Experimental results

composition & method & formation enthalpy [kJ/mol] \\
\hline
ScCl3 & experiment & -919 \\
Mn3B4 (orthorhombic, 298 K) & experiment & -236.4 \\
SiO2 (low-tridymite, 298 K) & experiment & -907.6 \\
MnSi & experiment & -48.6 \\
Fe2O3 (R-3c, haematite, 298.15 K) & experiment & -824.2 \\
KF (298 K) & experiment & -569 \\
CeO2 (cubic) & experiment & -1090 \\
Nd2(SeO4)3(H2O)5 (298.15 K) & experiment & -4517.7 \\